Experiment gives As2Se3 (298 K) a formation enthalpy of -24.5 kcal/mol.
Experiment gives Ca3(PO4)2 (low-temperature (SOL-A), 298 K) a formation enthalpy of -984 kcal/mol.
Experiments find that Sr(OH)2(H2O) (298 K) has a formation enthalpy of -302.3 kcal/mol.
Experiments find that Na2S2O4 (298 K) has a formation enthalpy of -294.5 kcal/mol.
Experiment gives BiO (298 K) a formation enthalpy of -49.9 kcal/mol.
Experiments find that NH4Br (solid) has a formation enthalpy of -64 kcal/mol.
Experiments find that Cs2SO4 (298 K) has a formation enthalpy of -339.4 kcal/mol.
Experiment gives Sr(PO3)2 (derived from vapour pressure data) a formation enthalpy of -587.5 kcal/mol.
Experiments find that NaCNS (298 K) has a formation enthalpy of -41.73 kcal/mol.
Experiment gives MgSe (298 K) a formation enthalpy of -65.2 kcal/mol.
Experiment gives As2S3 (orpiment, 298 K) a formation enthalpy of -22.156 kcal/mol.
Experiments find that CrN (Fm-3m, NaCl type, 298 K) has a formation enthalpy of -29.4 kcal/mol.
Experiments find that Sc(OH)2Cl (298 K) has a formation enthalpy of -303 kcal/mol.
Experiments find that Al2Si2O5(OH)4 (dickite, 298 K) has a formation enthalpy of -964.4 kcal/mol.
Experiments find that NiSb (298 K) has a formation enthalpy of -20 kcal/mol.
Experiment gives KF (Fm-3m, rock-salt) a formation enthalpy of -134.46 kcal/mol.